Experimental results

formula	cohesive energy (experimental) [kcal/mol]
Cs (heat of evaporation of the metal to atoms, as used in Born-Haber cycle)	18.83
Ne (Fm-3m, fcc)	0.45
Sb (atomisation enthalpy at 298 K, 298 K)	60.8
InN (P63mc, wurtzite)	175
Rb (enthalpy of atomisation at 298 K, 298.15 K)	19.33
Cs (sublimation energy, 0 K)	18.8
Nb (enthalpy of formation of gaseous atoms at 298 K, 298 K)	172
Zr (heat of atomization)	145.4
Ba (Im-3m, bcc, enthalpy of atomization, 298 K)	42.5
Mo (Im-3m, bcc, enthalpy of atomization)	157.3
Au (enthalpy of atomisation at 298 K, 298 K)	88.3
Sn (Fd-3m, gray tin, atomization energy)	72.2
Ti (0 K)	112
Ho (heat of sublimation at 25 C, 298 K)	72.33
Sn (white, enthalpy of atomisation at 298 K, 298.15 K)	71.99
Rb (atomisation enthalpy at 298 K, 298 K)	20.51
LiH	112.1
Ca (enthalpy of atomisation at 298 K, not 0 K, 298.15 K)	42.2
Ta (heat of vaporization of the metal)	186.5
Ca (heat of vaporization to atoms)	46
BaSe (six-coordinate structure)	186
KBr	138.6
Os	189
RbCl (Fm-3m, rock-salt)	151.6
Ga (sublimation enthalpy at 298 K, 298 K)	68.4
CaF2	370.6
Y (P63/mmc, hcp, heat of sublimation)	97.8
Zr (298 K)	144.5
Ag (sublimation enthalpy at 25 C, 298 K)	69.12
BaS (experimental atomization energy per formula unit)	217.6
Co (heat of atomization, 300 K)	101.6
MoB2 (derived from the formation enthalpy)	446.1